Laboratory data

composition	cohesive energy (experimental) [kJ/mol]
Cs (atomisation enthalpy at 298.15 K, 298 K)	76.1
Al (standard enthalpy of atomisation, not 0 K energy)	329.7
Na (atomisation enthalpy at 298 K, 298 K)	108
Ni (enthalpy of atomization at 25 C, 298 K)	427
Ag (atomization enthalpy at 0 K, 0 K)	284
Gd (sublimation enthalpy)	400
Sn (enthalpy at 298 K, per formula unit, 298.15 K)	302.1
Al (Fm-3m, A1 (fcc), enthalpy of atomisation)	329.7
LiOH (standard enthalpy of atomisation at 298 K, 298 K)	1111.1
Sn (enthalpy of sublimation at 25 C, 298 K)	302.3
PbSe	523
Re (atomisation enthalpy)	770